Reported measurements

composition	density (lab-measured) [g/cm³]
NiFeGa0.267Al0.733O4 (Fd-3m, spinel)	5.2
KMnO4 (orthorhombic)	2.703
CuYbPbSe3 (orthorhombic, calculated from X-ray cell)	8.048
KAuClBr3	4.57
CaF2 (Fm-3m, powder, CaF2 type, 304 K)	3.177
Ag (cubic)	10.6
Si3N4 (ceramic, typical bearing ceramic, 293 K)	3.2
Al(OH)3 (gibbsite, from specific gravity)	2.4
P (violet, 298 K)	2.31
NaMg3Al6(BO3)3Si6O18(OH)4 (R3m, dravite)	3.02
Mo(PO3)4 (powder, 273 K)	3.28
K2Ni(CN)4	1.875